Reported measurements

Task: give the experimental result for Mo (Im-3m, bcc, 298 K).
Answer: elastic constant C11 463.7 GPa

Q: What elastic constant C11 has been measured for NaCl (cubic, 298 K)?
A: 49.1 GPa.

Task: give the experimental result for MnO (Fm-3m, rocksalt, 296 K).
Answer: elastic constant C11 222 GPa

Task: give the experimental result for Hg (trigonal, solid mercury).
Answer: elastic constant C11 36 GPa